formula, source, effective paramagnetic moment [μB]
"Ni (fit above 950 K, for Ni)", measured, 1.79
"FeS (NiAs type, high-temperature Curie-Weiss fit, for Fe)", measured, 5.25
"ErBa2Cu3O6.82 (orthorhombic, as grown in O2, for Er)", measured, 9.93
"K2RuCl6 (for Ru, 300 K)", measured, 2.96
"Pr2O3 (apparent moment at room temperature, for Pr, 298 K)", measured, 3.59
PuPd3 (for Pu), measured, 1
"Ce2In (fit above about 73 K, for Ce)", measured, 2.62
NiCl2 (for Ni), measured, 3.3
DyNi2P2 (for Dy), measured, 10.55
CuF2(H2O)2 (for Cu), measured, 1.9
"Cu4O(SeO3)3 (P21/c, powder, monoclinic, modified Curie-Weiss fit with constant term, 1 kOe, for Cu)", measured, 1.84
U0.80Gd0.20Al2 (for Gd), measured, 8.32
"Rb2Cr(SO4)2(H2O)6 (for Cr, 90 K)", measured, 4.94
"SmBa2Cu3O7 (oxygen deficiency delta unspecified; Curie-Weiss fit, for Sm)", measured, 1.32
"Fe2SiO4 (Pnma, for Fe)", measured, 6.03
"Ce60La20Ru20 (amorphous, film, approximate, Curie-Weiss fit, for Ce)", measured, 1.5
"ErSi2 (P6/mmm, C32, for Er)", measured, 9.3
Cs3CoBr5 (for Co), measured, 4.6
"CeIn3 (bulk, Curie-Weiss fit with temperature-independent term, for Ce)", measured, 2.6
Cu(NH3)4SO4(H2O) (for Cu), measured, 1.93
ErCu2Ge2 (for Er), measured, 10.7
"K4Fe(CN)6 (low spin, essentially diamagnetic, for Fe)", measured, 0.1
"Ba2CrO4 (for Cr, 298 K)", measured, 2.8
"Nd2S3 (α, Curie-Weiss fit above 100 K, for Nd, along b, 100 to 300 K)", measured, 3.84
"Au0.951Fe0.049 (quenched, fit just above T0, enhanced by superparamagnetic clustering, for Fe)", measured, 4.8
"V(NH3)6Cl2 (for V, 300 K)", measured, 3.9
"YbInCu4 (F-43m, C15b (AuBe5 type), from susceptibility above valence transition, for Yb)", measured, 4.54
Ce2S3 (for Ce), measured, 2.66
"K2OsBr6 (for Os, 298 K)", measured, 1.55
MnO (for Mn), measured, 5.5
"Gd2NiGe3 (polycrystal, AlB2-derived hexagonal, fit above 100 K, for Gd)", measured, 8
Gd7Rh3 (for Gd), measured, 8.35